RhW is metallic, so its bandgap is 0 eV. LuRhO3 exhibits a bandgap of 2.2 eV. TiRh3 is a metal (E_g = 0 eV). Rhodium ditelluride is a metallic conductor, and has no bandgap.